Values from experiment

[lab-measured] GaN (acceptor, C on N site related, n-type GaN, for C): defect level below the conduction band = 3.28 eV
[lab-measured] SiC (P63mc, 4H, donor, minimum ionisation energy, for N): defect level below the conduction band = 0.059 eV
[lab-measured] CdS (donor, Cl on S site, approximate, for Cl): defect level below the conduction band = 0.03 eV
[lab-measured] SiC (P63mc, 6H, donor level, R centre, for C vacancy): defect level below the conduction band = 1.25 eV